Measured properties

Experiment gives Si (polycrystal, lapped polysilicon, at 100 uN load, near-surface) a nanoindentation hardness of 12.5 GPa.
Experiments find that SiC (F-43m, film, 3C, single-crystal film on Si) has a nanoindentation hardness of 31.2 GPa.
Experiments find that Ce0.45Nd0.45Fe3.5Co0.5Sb12 (polycrystal, hot-pressed) has a nanoindentation hardness of 5.6 GPa.
Experiments find that TiO2 (P42/mnm, film, rutile, 500 nm film on Si, filtered arc deposition at -400 V bias, 2 mN load) has a nanoindentation hardness of 17.6 GPa.
Experiments find that Si (298 K) has a nanoindentation hardness of 12.5 GPa.
Experiments find that Cu3SbSe4 has a nanoindentation hardness of 0.63 GPa.
Experiment gives Al2O3 (R-3c, α, untreated blank sample, before deuterium charging) a nanoindentation hardness of 21.43 GPa.
Experiments find that ZrN (film, fcc, sputtered film about 2 um thick, 298 K) has a nanoindentation hardness of 26.4 GPa.
Experiment gives SiO2 (film, MFI zeolite (pure-silica), calcined, seeded-growth c-oriented microporous film, along c) a nanoindentation hardness of 4.3 GPa.
Experiment gives SiC (F-43m, polycrystal, 3C, coated-particle layer deposited at 1500 C, 298 K) a nanoindentation hardness of 36.3 GPa.
Experiment gives HfO2 (film, ALD film 60-100 nm thick on silicon) a nanoindentation hardness of 9.5 GPa.
Experiment gives TiN (Fm-3m, film, NaCl type, vacuum-arc coating, no pulsed bias, compressively stressed) a nanoindentation hardness of 36.1 GPa.
Experiments find that Ag9In4 (intermetallic grain in Pb-5In-2.5Ag solder) has a nanoindentation hardness of 1.62 GPa.
Experiments find that Ta (433.8 K) has a nanoindentation hardness of 1.04 GPa.
Experiments find that TiB2 (film, columnar-grained coating) has a nanoindentation hardness of 34 GPa.
Experiment gives MgAl2O4 ((100) face, spinel) a nanoindentation hardness of 18.4 GPa.
Experiment gives PbTe (polycrystal, n-type, hot-pressed) a nanoindentation hardness of 0.7 GPa.
Experiment gives Au (film, electroplated, 50 nm peak indentation depth) a nanoindentation hardness of 4 GPa.
Experiments find that Ta2O5 (film, magnetron-sputtered nanostructured coating on stainless steel) has a nanoindentation hardness of 18 GPa.
Experiment gives Ge (30 mN load) a nanoindentation hardness of 10.7 GPa.
Experiments find that Si ((111) face, 7 nm indentation depth, 100 uN load) has a nanoindentation hardness of 11.7 GPa.
Experiments find that Cu3Sn (intermetallic grain in 78Bi-14Cu-8Sn solder) has a nanoindentation hardness of 4.566 GPa.
Experiments find that Mg17Al12 (γ, intermetallic phase within AZ61 alloy) has a nanoindentation hardness of 4.3 GPa.
Experiments find that CrN (film, 1.7 um ion-beam-assisted film on high-speed steel, 20 g load) has a nanoindentation hardness of 14 GPa.